Values from experiment

Experiment gives Mn0.6Zn0.3Fe2.1O4 (polycrystal, non-oriented polycrystal, 298 K) a saturation magnetostriction of 0.5 10⁻⁶.
Experiments find that Fe0.81Ga0.19 (polycrystal, A2, directionally grown rod, 240 mm/h, along rod axis, weak <001> texture, no prestress) has a saturation magnetostriction of 72 10⁻⁶.